Values from experiment

[lab-measured] ZnI2 (tetragonal, 298 K): standard entropy = 162 J/(mol K)
[lab-measured] Ta (298.15 K): standard entropy = 41 J/(mol K)